Laboratory data

KTiO2F (Pm-3m, cubic perovskite) by measurement -> unit cell a = 3.96 Å
GdB4 (P4/mbm, UB4 type) by measurement -> unit cell a = 7.14 Å, c = 4.05 Å
Pb4Ca6(PO4)4(SiO4)2 (P63/m, apatite) by measurement -> unit cell a = 9.57 Å, c = 7.05 Å
CsIO3 (perovskite, cubic perovskite cell) by measurement -> unit cell a = 4.67 Å
K2Ba7Si16O40 (monoclinic) by measurement -> unit cell a = 32.05 Å, b = 7.71 Å, c = 8.22 Å
Pb9(PO4)6 (P63/m, apatite) by measurement -> unit cell a = 9.83 Å, c = 7.36 Å
BaCrO3 (P63/mmc, 14H) by measurement -> unit cell a = 5.65 Å, c = 32.52 Å
UO2 (cubic) by measurement -> unit cell a = 5.48 Å
Re0.595W0.405 (P42/mnm, sigma) by measurement -> unit cell a = 9.64 Å, c = 5.04 Å
K3TaO8 (K3CrO8 type) by measurement -> unit cell a = 6.79 Å, c = 7.9 Å
YBa2Cu3O7 (ceramic, nominal composition, oxygen content 7-delta) by measurement -> unit cell a = 3.83 Å, b = 3.88 Å, c = 11.67 Å
RhAl (Pm-3m, CsCl type) by measurement -> unit cell a = 2.99 Å